Experimental results

| formula | band gap [eV], measured |
|---|---|
| ZnSnAs2 (high-temperature, sphalerite, approximate, 298 K) | 0.7 |